Reported measurements

By experiment, one obtains for Pt (film, field emitter array surface, before oxygen radical treatment) a work function of 5.1 eV. By experiment, one obtains for LaB6 (polycrystal, thermionic emission, depends on surface stoichiometry) a work function of 2.7 eV. By experiment, one obtains for MoS2 (bare flake, before TiO2 deposition) a work function of 4.6 eV. By experiment, one obtains for Yb (Fm-3m, fcc) a work function of 2.6 eV. Measurements on Ta (Richardson plot, A = 60.2 A/cm2/K2) yield a work function of 4.1 eV. Measurements on ZnO ((0001) face, UHV cleaved) yield a work function of 4.2 eV. By experiment, one obtains for La (mean of literature values, surface cleanliness less certain) a work function of 3.3 eV. By experiment, one obtains for Pt ((201) face) a work function of 5.1 eV.